Values from experiment

compound & method & electronic permittivity \\
\hline
KCl & experiment & 2.1 \\